Experimental results

When LiAlSiO4 (β-eucryptite, mean, tetrahedral Li2 site, for Li-O) is measured, the bond length is 2.08 Å.